Values from experiment

- CdGeAs2: band gap (lab-measured) 0.57 eV
- LaCuOSe (tetragonal, direct): band gap (lab-measured) 2.82 eV
- GaN (F-43m, film, zincblende, direct, grown on MgO, 298 K): band gap (lab-measured) 3.3 eV
- Gd2O3: band gap (lab-measured) 5.9 eV
- Al0.477In0.523As (300 K): band gap (lab-measured) 1.45 eV
- AlAs (minimum gap, Varshni fit extrapolated to 0 K, 0 K): band gap (lab-measured) 2.24 eV
- Cu2O (approximate value): band gap (lab-measured) 2.17 eV
- BaTiO3 (undoped, approximate): band gap (lab-measured) 3.1 eV
- Cu2S (film, γ, indirect, transmission and reflection, 300 K): band gap (lab-measured) 1.21 eV
- SnO (indirect, optical absorption): band gap (lab-measured) 0.7 eV
- B (indirect, extrapolated to 0 K, optical absorption, 0 K): band gap (lab-measured) 1.56 eV
- CdTe (F-43m, zincblende, 1.6 K): band gap (lab-measured) 1.59 eV
- CuInSe2 (film, sputtered, rough film, electrolyte electroreflectance): band gap (lab-measured) 1.0 eV
- Fe2TiO5: band gap (lab-measured) 2.3 eV
- In0.32Ga0.68P (direct): band gap (lab-measured) 2.15 eV
- NiMoO4: band gap (lab-measured) 2.2 eV
- Ne (solid): band gap (lab-measured) 21.6 eV
- Os2Si3 (approximate, from high-temperature resistivity, electrical resistivity): band gap (lab-measured) 2.3 eV
- ZnSe (P63mc, wurtzite, direct, 4 K): band gap (lab-measured) 2.87 eV
- PbS (film, direct, epitaxial film strained by substrate, magnetoabsorption, 77 K): band gap (lab-measured) 0.28 eV
- Si (amorphous, solar-cell a-Si, 298 K): band gap (lab-measured) 1.7 eV
- HfO2 (film, ALD film on S-passivated GaAs(100), XPS O 1s loss): band gap (lab-measured) 4.72 eV
- AgGaTe2 (I-42d, chalcopyrite): band gap (lab-measured) 1.2 eV
- In0.21Ga0.79As0.06P0.94 (indirect, from Te donor-bound exciton line plus 30 meV, photoluminescence, 2 K): band gap (lab-measured) 2.28 eV
- Dy2S3: band gap (lab-measured) 2.85 eV
- GaAs (zincblende, direct, 300 K): band gap (lab-measured) 1.43 eV
- Ge2Sb2Te5 (film, metastable cubic, epitaxial on Si(111), ARPES and STM): band gap (lab-measured) 0.4 eV
- InSb: band gap (lab-measured) 0.21 eV
- AlSb (cubic (Td), indirect): band gap (lab-measured) 1.7 eV
- Mg2Sn: band gap (lab-measured) 0.3 eV
- GaSb (F-43m, sphalerite): band gap (lab-measured) 0.74 eV
- AlP (F-43m, zinc blende, indirect, 2 K): band gap (lab-measured) 2.5 eV